For Ca2Pb, $E_g$ = 0.46 eV. AgPbBiSe3 is a narrow-gap material whose band gap is 0.48 eV.